Experiment gives Al2O3 (corundum, load 0.98 N, indenter axis at 60 degrees to crystal axis) a microindentation hardness of 22.703 GPa. Experiments find that Nb2O5 (load 0.98 N) has a microindentation hardness of 7.34 GPa. Experiments find that Mn3O4 (hausmannite, load 0.98 N) has a microindentation hardness of 4.2072 GPa. Experiment gives YBa2Cu3O7 (ceramic, orthorhombic, 0.02 kg load, after explosive compaction, heavily twinned, oxygen-deficient) a microindentation hardness of 13 GPa. Experiment gives Ga2Se3 (F-43m, sphalerite) a microindentation hardness of 3.16 GPa. Experiments find that HgTe has a microindentation hardness of 0.3 GPa. Experiments find that Zr0.2Ta0.2Ti0.2Nb0.2Hf0.2B2 (ceramic, load 1.96 N) has a microindentation hardness of 20.5 GPa. Experiment gives TiO2 (rutile, load 0.98 N) a microindentation hardness of 6.0019 GPa.